Reported measurements

Researchers measured Ca2Zn(AsO4)2(H2O)2 (P21/c, at 589 nm, zincroselite, greatest principal value) and found that its refractive index is 1.7.
Researchers measured LiRbB4O7 (at 587.5 nm, middle principal value, 298 K) and found that its refractive index is 1.5.